Experimental results

Experiments find that TiO2 (I41/amd, at 589 nm, anatase, bulk) has a refractive index of 2.49. Experiment gives LiNbO3 (at 4000 nm, along c, 298 K) a refractive index of 2.0564. Experiments find that KNd(SO4)2(H2O) (P21/c, at 488 nm, middle principal value, 298 K) has a refractive index of 1.584. Experiments find that CaCO3 (at 633 nm, calcite, along c) has a refractive index of 1.4852. Experiment gives LiIO3 (at 589.6 nm, in the basal plane, 288 to 291 K) a refractive index of 1.8875. Experiment gives NaAlSi3O8 (at 589 nm, high albite, middle principal value) a refractive index of 1.5344. Experiment gives Al2O3 (film, at 550 nm, deposited at 40 C) a refractive index of 1.54. Experiments find that CaWO4 has a refractive index of 1.94. Experiments find that Sr(OH)2(H2O)8 (at 589 nm, in the basal plane, 298 K) has a refractive index of 1.499. Experiment gives Ca2SiO4 (at 589 nm, α, middle principal value) a refractive index of 1.72. Experiment gives LiTaO3 (at 2000 nm, rhombohedral, in the basal plane) a refractive index of 2.1066. Experiment gives Mn7(AsO4)2(OH)8 (P21/c, at 687 nm, allactite, middle principal value) a refractive index of 1.7704. Experiment gives ZnSe (polycrystal, at 10000 nm, CVD) a refractive index of 2.407. Experiment gives Al2Si4O10(OH)2 (at 589 nm, pyrophyllite, middle principal value) a refractive index of 1.579. Experiments find that BaWO4 (at 589 nm, tetragonal, in the basal plane, 298 K) has a refractive index of 1.8426. Experiments find that S (native sulphur) has a refractive index of 2.038. Experiment gives Na3SrPO4CO3 (at 589 nm, middle principal value) a refractive index of 1.564. Experiment gives SiO2 (at 589 nm, quartz (low, below 573 C), in the basal plane) a refractive index of 1.5442. Experiment gives MnSiF6(H2O)6 (R-3, at 589 nm, trigonal (I6_1), in the basal plane) a refractive index of 1.357. Experiment gives K(UO2)(AsO4)(H2O)3 (at 589 nm, abernathyite, along c) a refractive index of 1.57. Experiment gives YAl3(BO3)4 (R32, at 1064 nm, in the basal plane) a refractive index of 1.7553. Experiment gives MgSiO3 (at 589 nm, clinoenstatite) a refractive index of 1.66. Experiment gives TiO2 (Pbca, at 589 nm, brookite, mean over optical directions) a refractive index of 2.64. Experiments find that BaF2 (at 589 nm, 9-coordinate polymorph) has a refractive index of 1.518. Experiment gives NH4ClO4 (at 589 nm, solid, least principal value) a refractive index of 1.479. Experiment gives NaSr3Al3F16 (at 589 nm, jarlite, greatest principal value) a refractive index of 1.436. Experiment gives KNO3 (Pnma, at 589 nm, α, orthorhombic, G0_2, least principal value) a refractive index of 1.332. Experiment gives Ca5Si6O16(OH)2(H2O)4 (C2221, at 589 nm, tobermorite, biaxial negative sample, middle principal value) a refractive index of 1.566. Experiments find that SiO2 (at 589 nm, α-quartz (high-temperature, hexagonal), high-temperature form, in the basal plane) has a refractive index of 1.538. Experiments find that Ca3(AsO4)2(H2O)9 (at 589 nm, machatschkiite, in the basal plane) has a refractive index of 1.593. Experiments find that Cr (film, at 193 nm, photomask chrome absorber layer) has a refractive index of 0.842. Experiment gives Ca2Mg(PO4)2(H2O)2 (P-1, at 589 nm, collinsite, may contain some Fe, greatest principal value) a refractive index of 1.657.